## C (polycrystal, graphite, to diamond, probably hexagonal; onset under shock compression, highly oriented pyrolytic graphite, along c)
Measured results
transition pressure: 21 GPa

## Li (oC40, to oC24)
Measured results
transition pressure: 86 GPa